Laboratory data

[lab-measured] CuInSe2 (with SnO2): size of the valence band offset = 2.6 eV